Experiments find that InP ((100) face, p-type, chemically etched surface, with Ag, 300 K) has a Schottky barrier for holes of 0.81 eV.